{"formula": "Fe0.803Mn0.197 (polycrystal, ε, relative to α-Fe at 298 K, for Fe, 298 K)", "source": "measured", "isomer shift [mm/s]": -0.14}
{"formula": "TmFe4B (against alpha-Fe, 6i site, 0 B neighbours, for Fe, 300 K)", "source": "measured", "isomer shift [mm/s]": -0.2}
{"formula": "(NO2)2SnF6 (relative to β-Sn, for Sn)", "source": "measured", "isomer shift [mm/s]": -2.9}
{"formula": "Fe3(PO4)2(H2O)8 (vivianite, vs room-temperature alpha-Fe; Fe2+ at M1; third natural sample, partly oxidised, for Fe, 298 K)", "source": "measured", "isomer shift [mm/s]": 1.17}